Reported measurements

| compound | elastic constant C44 [GPa], lab-measured |
|---|---|
| InSb (F-43m, zincblende, 600 K) | 29.58 |
| Nd3Ga5O12 (Ia-3d, garnet) | 83.85 |
| C (Fd-3m, diamond, adiabatic, 298 K) | 576 |
| SiO2 (quartz) | 57.6 |
| CsF (Fm-3m, rocksalt, room-temperature data, 298 K) | 8 |
| InP (298 K) | 46 |
| Ag3AsS3 (R3c, proustite) | 9.12 |
| Mg (extrapolated to 0 K, 0 K) | 18 |
| LiTaO3 (constant electric field, 298 K) | 96 |
| K | 2.64 |
| Th (cubic, 298 K) | 45.5 |
| Zn (hcp) | 39.6 |
| NH4Al(SO4)2(H2O)12 (alum) | 8.11 |
| (NH4)2BeF4 (230 K) | 9.19 |
| Pd (adiabatic, 0 K) | 71.2 |
| PbF2 (Fm-3m, fluorite) | 24.54 |